Measured properties

CoAl3.25 | experimental | density 4.034 g/cm³
W (given as specific gravity, 298 K) | experimental | density 19.3 g/cm³
Zr (α, hcp, 298 K) | experimental | density 6.5 g/cm³
UO4(H2O)2 (metastudtite) | experimental | density 4.67 g/cm³
Cu3As (domeykite) | experimental | density 7.81 g/cm³
MgO (Fm-3m, periclase) | experimental | density 3.56 g/cm³
LiInTe2 (I-42d, tetragonal) | experimental | density 4.87 g/cm³
Ca5(PO4)3F (P63/m, fluorapatite) | experimental | density 3.15 g/cm³
SiC (CVD, at 273 or 293 K) | experimental | density 3.21 g/cm³
Ag2BaSnSe4 (orthorhombic) | experimental | density 5.88 g/cm³
ZnSe (Irtran 4 material, 298 K) | experimental | density 5.27 g/cm³
TiO2 (powder, rutile, pigment, given as specific gravity) | experimental | density 4.2 g/cm³